Researchers measured GaAs (for Mn) and found that its activation energy of diffusion is 2.49 eV. Researchers measured NaCl (low impurity concentration limit, for Zn, 863 to 1073 K) and found that its activation energy of diffusion is 1.03 eV. Researchers measured Si (interstitial Fe, intrinsic diffusion without ion pairing, for Fe) and found that its activation energy of diffusion is 0.67 eV. Researchers measured Ca0.15Zr0.85O1.85 (cubic stabilized (fluorite), self-diffusion, highest temperature regime, for O) and found that its activation energy of diffusion is 0.84 eV. When Ni (fcc, dilute limit, for D) is measured, the activation energy of diffusion is 0.4 eV. When Fe3O4 (polycrystal, magnetite, spinel, for Fe, 1023 to 1273 K) is measured, the activation energy of diffusion is 2.385 eV. Researchers measured NaCl (for Na, 913 to 1063 K) and found that its activation energy of diffusion is 2.27 eV. Researchers measured Si (mean of several published measurements, for Al) and found that its activation energy of diffusion is 3.28 eV. When Pd0.47Cu0.53 (bcc, for H) is measured, the activation energy of diffusion is 0.035 eV. When CaMgSi2O6 (diopside, oxygen fugacity 1e-7 to 1e-11 Pa, for Li, along perpendicular to [010]) is measured, the activation energy of diffusion is 2.674 eV. When Si (for Si, 1373 to 1673 K) is measured, the activation energy of diffusion is 4.76 eV. When Mo (polycrystal, for Re, 1973 to 2373 K) is measured, the activation energy of diffusion is 4.1066 eV.